Experimental results

Dy (α′, mean of cooling 89.6 K and warming 91.5 K) was studied experimentally, and its Curie temperature equals 90.5 K. As measured, MnSi (P213, film, B20, textured film on Si, flash lamp annealed) is found to have a Curie temperature of 41 K. Sr2FeMoO6 (double perovskite) was studied experimentally, and its Curie temperature equals 421 K. As measured, BaFe18O27 (W-type hexaferrite) is found to have a Curie temperature of 730 K.